Measurements on SiC (at 589 nm, carborundum, in the basal plane) yield a refractive index of 2.65. Measurements on GaN (P63mc, wurtzite, far infrared, below TO phonon (static), along c, 298 K) yield a refractive index of 3.22. By experiment, one obtains for KH2AsO4 (at 656.3 nm, along c) a refractive index of 1.514. By experiment, one obtains for LiAlSi2O6 (at 589 nm, spodumene, average for natural mineral, middle principal value) a refractive index of 1.662. Measurements on In(OH)3 (Pn-3m, at 589 nm) yield a refractive index of 1.716. By experiment, one obtains for ZnTe (at 633 nm, cubic) a refractive index of 2.99. By experiment, one obtains for Li3N (at 589 nm, only one index listed) a refractive index of 2.12. Measurements on Cr (at 564 nm) yield a refractive index of 3.215. By experiment, one obtains for BeAl2O4 (Pnma, at 589 nm, chrysoberyl, least principal value) a refractive index of 1.7443. Measurements on H2O (P63/mmc, at 706 nm, ice Ih, relative to vacuum, in the basal plane, 270.15 K) yield a refractive index of 1.306. Measurements on K2FeCl4(H2O)2 (at 589 nm, douglasite, in the basal plane) yield a refractive index of 1.488. By experiment, one obtains for K2Zn(SO4)2(H2O)6 (at 671 nm, middle principal value) a refractive index of 1.4805. By experiment, one obtains for MgF2 (P42/mnm, at 589 nm, sellaite, average over directions) a refractive index of 1.382. By experiment, one obtains for Sr2SiO4 (at 656.3 nm, middle principal value) a refractive index of 1.727. By experiment, one obtains for Na3AlF6 (at 589 nm, cryolite, monoclinic, greatest principal value) a refractive index of 1.339. By experiment, one obtains for CdS (P63mc, at 1400 nm, wurtzite, along c, 300 K) a refractive index of 2.32. By experiment, one obtains for FePO4(H2O)2 (at 589 nm, strengite, greatest principal value) a refractive index of 1.762. Measurements on CdGeP2 (at 1600 nm, in the basal plane) yield a refractive index of 3.247. Measurements on CsI (at 1529 nm, 297 K) yield a refractive index of 1.7488. By experiment, one obtains for MnSe (cubic) a refractive index of 2.697. By experiment, one obtains for FeSiO3 (at 589 nm, orthoferrosilite, middle principal value) a refractive index of 1.771. Measurements on Zn2(AsO4)(OH) (at 589 nm, adamite, natural crystal from Mapimi; indices vary with composition, middle principal value) yield a refractive index of 1.742. Measurements on GaSb (near band gap, long-wavelength side, 300 K) yield a refractive index of 3.8. By experiment, one obtains for CsH2PO4 (at 589 nm, greatest principal value) a refractive index of 1.524. Measurements on FeCO3 (siderite, orientation-averaged, visible, relative to air) yield a refractive index of 1.77. By experiment, one obtains for MgSiO3 (at 589 nm, enstatite, trace Fe, middle principal value) a refractive index of 1.659. Measurements on Ca2FeAl2Si3O12(OH) (P21/m, at 589 nm, epidote, natural, about 0.93 Fe3+ per formula, middle principal value) yield a refractive index of 1.755. By experiment, one obtains for HgS (P3121, at 589 nm, cinnabar, along c) a refractive index of 3.272. By experiment, one obtains for LiAlSi4O10 (at 589 nm, petalite, greatest principal value) a refractive index of 1.518. By experiment, one obtains for SrSO4 (at 431 nm, celestine, greatest principal value, 291 K) a refractive index of 1.6418. Measurements on Rb2Mg(SO4)2(H2O)6 (at 486.1 nm, monoclinic Tutton's salt, greatest principal value) yield a refractive index of 1.4835. By experiment, one obtains for Mg2PO4F (at 589 nm, wagnerite, least principal value, 298 K) a refractive index of 1.569.